{"formula": "CuO", "source": "measured", "heat of fusion [kJ/mol]": 37}
{"formula": "Zn", "source": "measured", "heat of fusion [kJ/mol]": 7.3}
{"formula": "BaI2 (Pnma, C23)", "source": "measured", "heat of fusion [kJ/mol]": 26}
{"formula": "AgCN", "source": "measured", "heat of fusion [kJ/mol]": 12}
{"formula": "Zn3As2", "source": "measured", "heat of fusion [kJ/mol]": 155}
{"formula": "Cs (Im-3m, A2 (bcc))", "source": "measured", "heat of fusion [kJ/mol]": 2.2}
{"formula": "S (monoclinic)", "source": "measured", "heat of fusion [kJ/mol]": 1.7}
{"formula": "Ca", "source": "measured", "heat of fusion [kJ/mol]": 8.8}
{"formula": "AlBr3", "source": "measured", "heat of fusion [kJ/mol]": 11}
{"formula": "Ta", "source": "measured", "heat of fusion [kJ/mol]": 36}
{"formula": "NH4I (Fm-3m, rock-salt (B1))", "source": "measured", "heat of fusion [kJ/mol]": 21}
{"formula": "Ar (solid)", "source": "measured", "heat of fusion [kJ/mol]": 1.2}